composition, source, formation enthalpy [kJ/mol]
"Na2NpO4 (β, 298.15 K)", measured, -1750
CaSO4(H2O)0.5 (298 K), measured, -1570
"LiAlSiO4 (β-eucryptite, 298 K)", measured, -2060
"CuSe (α, 298.15 K)", measured, -40
La2O3 (298 K), measured, -1920
Yb2SiO5 (298 K), measured, -2770
PrO2 (298.15 K), measured, -949
"Fe2O3 (trigonal, 293 K)", measured, -822
"NiO (nonstoichiometric compound, 298 K)", measured, -241
LiF (298 K), measured, -613
Hg2Cl2 (298 K), measured, -265
U3Sn2 (298 K), measured, -136